According to lab measurements, ZnO (6mm, 298 K) has a piezoelectric coefficient d33 of 10.6 pC/N.

According to lab measurements, BaTiO3 (ceramic, [110] grain-oriented by templated grain growth, 85% orientation degree, maximum value, along [110]) has a piezoelectric coefficient d33 of 788 pC/N.

According to lab measurements, Bi0.5K0.5TiO3 (ceramic, hot-pressed, small Bi excess) has a piezoelectric coefficient d33 of 101 pC/N.

In the laboratory, Bi0.71Ba0.29Fe0.696Ti0.297Zn0.007O3 (ceramic, perovskite, coarse-grained, doped with 0.22 wt% MnO2) shows a piezoelectric coefficient d33 of 150 pC/N.

According to lab measurements, BaTiO3 (ceramic, commercial poled ceramic) has a piezoelectric coefficient d33 of 190 pC/N.

According to lab measurements, Pb(Zn0.3333Nb0.6667)0.93Ti0.07O3 ([001]-poled, multidomain, effective 4mm symmetry, 298 K) has a piezoelectric coefficient d33 of 2455 pC/N.

According to lab measurements, BaTiO3 (ceramic, tetragonal, textured ceramic, 85% texture, along [110]) has a piezoelectric coefficient d33 of 788 pC/N.

In the laboratory, BaTi0.9625Zr0.0375O3 shows a piezoelectric coefficient d33 of 260 pC/N.

In the laboratory, Ba0.95Ca0.05Ti0.95Zr0.02Sn0.03O3 (ceramic, mixed orthorhombic and tetragonal) shows a piezoelectric coefficient d33 of 350 pC/N.

In the laboratory, Ba0.85Ca0.15Zr0.1Ti0.9O3 (ceramic, perovskite, doped with 0.5 wt.% Li) shows a piezoelectric coefficient d33 of 164 pC/N.

In the laboratory, Ba0.97Pb0.03TiO3 (ceramic, composition converted from 96:4 by mass) shows a piezoelectric coefficient d33 of 105 pC/N.

According to lab measurements, AlN (P63mc, wurtzite, along c) has a piezoelectric coefficient d33 of 6 pC/N.

In the laboratory, Bi3.9Ti2.85W0.15O12 (ceramic, Fe2O3 added, before 500 °C exposure, 298 K) shows a piezoelectric coefficient d33 of 11.5 pC/N.

In the laboratory, KLiSO4 shows a piezoelectric coefficient d33 of 5.2 pC/N.

In the laboratory, Na0.5K0.5NbO3 (ceramic, orthorhombic perovskite, hot pressed, poled ceramic) shows a piezoelectric coefficient d33 of 160 pC/N.

In the laboratory, Bi0.43Pb0.57Sc0.43Ti0.57O3 (rhombohedral perovskite, poled, along [001], 298 K) shows a piezoelectric coefficient d33 of 1200 pC/N.

In the laboratory, Pb(Zr0.53Ti0.47)O3 (ceramic, perovskite, poled, approximate value near phase boundary) shows a piezoelectric coefficient d33 of 200 pC/N.

In the laboratory, PbZr0.8Ti0.2O3 (film, random orientation, film on substrate) shows a piezoelectric coefficient d33 of 64 pC/N.